Measured properties

compound	density (lab-measured) [g/cm³]
Y (hexagonal, 400 K)	4.5
NaH2PO4(H2O)2 (orthorhombic)	1.9
Mn3Al2(SiO4)3 (spessartite garnet, natural gem, specific gravity)	4.2
As (grey (α), 293 K)	5.9
Bi2S3 (bismuthinite, native mineral, specific gravity)	6.8
Au (given as specific gravity)	19
NaAlSi2O6(H2O) (analcite)	2.3
MgO (Fm-3m, periclase)	3.6
K0.5Na0.5NbO3 (theoretical (X-ray) density)	4.5
SiC (ceramic, sintered, 293 K)	3.2
V11Ge8 (orthorhombic)	7
(NH4)2GeF6 (P-3m1, trigonal)	2.6
Sb (293 K)	6.7
NaNO3 (specific gravity relative to water)	2.2
BaTi0.94Zr0.06O3 (powder, cubic, X-ray density)	6
(NH4)2SO4 (303 K)	1.8
FeS (P-62c, troilite, X-ray density)	4.8
PdSb (P63/mmc, sudburyite, directly measured)	9.4
SiC (polycrystal, β, CVD, 99.4% dense, 0.05 um grains)	3.2
Ga8Sb32S60 (amorphous)	4.1
HgGa2Te4 (I-4, direct experimental density, not x-ray)	6.4
Na6Si2Te6 (monoclinic, X-ray density)	3.7
Tc2O7	3.5
Pb2V3Se5O18 (orthorhombic, from X-ray cell)	5
Be3Al2Si6O18 (P6/mcc, beryl, 298 K)	2.6
SiO2 (P63/mmc, β-tridymite, 678 K)	2.2
Th (Fm-3m, fcc, 293 K)	12
H2O (ice, 173 K)	0.93
Os (293 K)	23
Sn (β (tetragonal), 293 K)	7.3
CaAl2Si2O8 (anorthite)	2.8
Cu3FeS4 (idaite, specific gravity)	4.2